Measured properties

TiO2 (tetragonal, along c, 0 K) | measured | band gap 3.03 eV
Si (film, polycrystalline film, extrapolated to 0 K from slope of ln(n^2/T^3) against 1/T, intrinsic carrier density vs temperature) | measured | band gap 1.21 eV
CoTiO3 | measured | band gap 2.25 eV
GaAs0.6P0.4 | measured | band gap 1.9 eV
GaAs (undoped, 298 K) | measured | band gap 1.42 eV
CuCl (approximate) | measured | band gap 3.3 eV
GaN (film, cubic, cubic parts of grains, parabolic DOS fit, resolution 0.2 eV, EELS) | measured | band gap 3.1 eV
PbI2 | measured | band gap 2.5 eV